Experimental results

As measured, Ca3(BO3)2 (298 K) is found to have a heat capacity of 188 J/(mol K).

ZnO (P63mc, wurtzite) was studied experimentally, and its heat capacity equals 41 J/(mol K).

As measured, ZnS (CVD material) is found to have a heat capacity of 46 J/(mol K).

As measured, Al2O3 (ceramic, approximate) is found to have a heat capacity of 80 J/(mol K).

SiO2 was studied experimentally, and its heat capacity equals 44 J/(mol K).

As measured, Nb (300 K) is found to have a heat capacity of 25 J/(mol K).

W (mean over 0-100 C, 273 to 373 K) was studied experimentally, and its heat capacity equals 26 J/(mol K).

B (298 K) was studied experimentally, and its heat capacity equals 11 J/(mol K).

CdCO3 (298 K) was studied experimentally, and its heat capacity equals 82 J/(mol K).

Cr2O3 (near heat-capacity peak at about 306 K, 299.6 K) was studied experimentally, and its heat capacity equals 121 J/(mol K).

KI was studied experimentally, and its heat capacity equals 57 J/(mol K).

KI (Fm-3m, B1, 298 K) was studied experimentally, and its heat capacity equals 53 J/(mol K).

Sn (tetragonal) was studied experimentally, and its heat capacity equals 27 J/(mol K).

As measured, SiO2 (298 K) is found to have a heat capacity of 47 J/(mol K).

Gd (298 K) was studied experimentally, and its heat capacity equals 37 J/(mol K).

InSb (F-43m, zincblende) was studied experimentally, and its heat capacity equals 48 J/(mol K).